## ZnGeAs2 (I-42d, chalcopyrite)
Lab-measured results
melting point: 875 °C

## Bi2Se3 (hexagonal)
Lab-measured results
melting point: 710 °C

## TlCl3
Lab-measured results
melting point: 155 °C

## Mg2SiO4 (forsterite)
Lab-measured results
melting point: 1910 °C

## MgF2 (tetragonal)
Lab-measured results
melting point: 1265 °C

## LiEr(SO4)2 (incongruent)
Lab-measured results
melting point: 630 °C

## KCr(SO4)2(H2O)12 (with colour change to green)
Lab-measured results
melting point: 89 °C

## CaI2(H2O)6
Lab-measured results
melting point: 42 °C

## ZrCl2 (melts with decomposition)
Lab-measured results
melting point: 722 °C

## Lu2SiO5 (Ce-doped)
Lab-measured results
melting point: 2100 °C

## As2O3 (arsenolite)
Lab-measured results
melting point: 275 °C

## AgSbS2 (cubic miargyrite)
Lab-measured results
melting point: 519 °C

## Gd
Lab-measured results
melting point: 1311 °C

## RuB
Lab-measured results
melting point: 1600 °C

## Hg9Tl2Te10 (incongruent)
Lab-measured results
melting point: 440 °C

## MgCr2O4 (picrochromite)
Lab-measured results
melting point: 2330 °C